Values from experiment

In the laboratory, W (cubic, 298 K) shows a linear thermal expansion coefficient of 4.3 10⁻⁶/K.

In the laboratory, MgO (ceramic, rough typical value) shows a linear thermal expansion coefficient of 12 10⁻⁶/K.

In the laboratory, WC (298 to 773 K) shows a linear thermal expansion coefficient of 4.42 10⁻⁶/K.

In the laboratory, TiB2 (along c, 300 to 1300 K) shows a linear thermal expansion coefficient of 10.27 10⁻⁶/K.

According to lab measurements, Se (polycrystal, hexagonal) has a linear thermal expansion coefficient of 27 10⁻⁶/K.

According to lab measurements, BeO (293 to 473 K) has a linear thermal expansion coefficient of 6.8 10⁻⁶/K.

In the laboratory, Sc2O3 (ceramic, 1073 K) shows a linear thermal expansion coefficient of 8.07 10⁻⁶/K.

In the laboratory, UN (1273 K) shows a linear thermal expansion coefficient of 9.4 10⁻⁶/K.

According to lab measurements, Cu (commercial purity, grade T2) has a linear thermal expansion coefficient of 16.4 10⁻⁶/K.

In the laboratory, Cd (273 to 373 K) shows a linear thermal expansion coefficient of 31.6 10⁻⁶/K.

According to lab measurements, LiYF4 (I41/a, scheelite, along c) has a linear thermal expansion coefficient of 10 10⁻⁶/K.

In the laboratory, Mo (purity 99.5-99.95%, 90.7 K) shows a linear thermal expansion coefficient of 2.64 10⁻⁶/K.

According to lab measurements, BaTiO3 (along c) has a linear thermal expansion coefficient of 6.4 10⁻⁶/K.

In the laboratory, Fe (Im-3m, α (bcc), 273 to 373 K) shows a linear thermal expansion coefficient of 12 10⁻⁶/K.

In the laboratory, ZrO2 (monoclinic, along b, 300 to 537 K) shows a linear thermal expansion coefficient of 3 10⁻⁶/K.

In the laboratory, Al2SiO5 (P-1, kyanite, 298 to 1173 K) shows a linear thermal expansion coefficient of 9.5 10⁻⁶/K.

According to lab measurements, C (diamond, 293 K) has a linear thermal expansion coefficient of 0.91 10⁻⁶/K.

According to lab measurements, ZrSiO4 (ceramic, zircon, average) has a linear thermal expansion coefficient of 4 10⁻⁶/K.

In the laboratory, Bi2Sr2CaCu2O8 (ceramic, 2212 low-Tc phase, nominal 2:2:1:2 composition, oxygen content not determined, along a, 298 to 850 K) shows a linear thermal expansion coefficient of 8.4 10⁻⁶/K.

In the laboratory, Ti (commercial purity, 298 K) shows a linear thermal expansion coefficient of 8.5 10⁻⁶/K.

In the laboratory, FeO (mean value) shows a linear thermal expansion coefficient of 12.2 10⁻⁶/K.

According to lab measurements, KF (Fm-3m, NaCl structure, 100 K) has a linear thermal expansion coefficient of 19.1 10⁻⁶/K.

In the laboratory, Al2O3 (in the basal plane, 273 to 700 K) shows a linear thermal expansion coefficient of 6.88 10⁻⁶/K.

According to lab measurements, Al2O3 (ceramic, packaging ceramic, density 3.61 g/cm3) has a linear thermal expansion coefficient of 6.9 10⁻⁶/K.